Values from experiment

Experiments find that WSi2 has a microindentation hardness of 10.531 GPa. Experiment gives SiO2 (amorphous) a microindentation hardness of 8.9 GPa. Experiment gives WC a microindentation hardness of 21 GPa. Experiment gives FeO (wustite, approximate value) a microindentation hardness of 4.3 GPa. Experiment gives Nb (polycrystal, Berkovich indenter, 2 N load) a microindentation hardness of 1.1 GPa. Experiments find that Y2O3 (1373 K) has a microindentation hardness of 1.765 GPa. Experiments find that MoB2 (load 0.5 N, 298 K) has a microindentation hardness of 11.8 GPa. Experiment gives MoSi2 (tetragonal) a microindentation hardness of 13 GPa. Experiments find that CdSiAs2 (I-42d, chalcopyrite) has a microindentation hardness of 6.85 GPa. Experiment gives MgO (load 0.49-0.98 N, 293 K) a microindentation hardness of 7.4533 GPa. Experiment gives Si a microindentation hardness of 10 GPa. Experiments find that Ni (polycrystal, hot isostatically pressed nanopowder, grain size 1 um) has a microindentation hardness of 2.6 GPa. Experiments find that WC (1503 K) has a microindentation hardness of 0.9 GPa. Experiment gives TaC (fcc) a microindentation hardness of 20 GPa.